Measured properties

formula	bulk modulus (experimental) [GPa]
MgSiO3 (R-3, akimotoite, isothermal, corrected from adiabatic value, 298 K)	210
MgSiO3 (enstatite, adiabatic, Voigt-Reuss-Hill average, 298 K)	107.8